composition	bond length (experimental) [Å]
KICl4(H2O) (third of four unequal bonds in ICl4- ion, for I-Cl)	2.53
SmZn11 (P6/mmm, hexagonal SmZn12 type, approximate composition, partially occupied sites, for Zn-Zn)	2.597
KN3 (I4/mcm, within azide group, for N-N)	1.17
Mg2SiO4 (Pnma, forsterite, Mg(2)-O(3) bond, longer pair, for Mg-O, 803 K)	2.2259
V2O3 (R-3c, corundum, nearest cation-cation pair along [001], for V-V, along c)	2.7
KH2PO4 (disordered half-hydrogen model, for O-H, 298 K)	1.09
Ca (fcc, for Ca-Ca, 293 K)	3.94
MgF2 (mean M-X distance, for Mg-F)	1.992
Bi2GeO5 (mean over nearest 5 or 6 O, for Bi-O)	2.35
RuO2 (P42/mnm, rutile type, mean over the octahedron, for Ru-O)	1.97
Ba2BiInS5 (Cmc21, shortest Bi-S bond, to apical S3, for Bi-S)	2.581
NaMnAs (P4/nmm, Cu2Sb type, for Na-As)	3.02
Mo6Se8 (average M-M distance within the M6 cluster, for Mo-Mo)	2.76
Cr2Te3 (P-31c, powder, Cr(2) site, for Cr-Te, 293 K)	2.78
C (P63mc, graphite, hexagonal, for C-C)	1.421
La2O3 (hexagonal, for La-O)	2.43
NiSbS (P213, ullmannite, cobaltite type, for Ni-Sb)	2.57
CoTiO3 (shorter of two Ti-O distances, for Ti-O)	1.92
Co5Ge2.2Nd6 (P-6m2, for Nd-Nd)	3.596
LaSb (Fm-3m, NaCl type, for La-Sb)	3.24
LiAlSi2O6 (spodumene, mean over octahedral M1 site, for Al-O)	1.921
I2Sb2F11 (within I2+ cation, for I-I)	2.557
AgO (P21/c, for Ag-O)	2.1
Y0.4Pr0.6Ba2Cu3O7 (orthorhombic, Pr-O(2) bond, shared Y/Pr site, for Pr-O)	2.4429